| composition | standard entropy [J/(mol K)], experimental |
|---|---|
| CrB2 (hexagonal, 298 K) | 32.9 |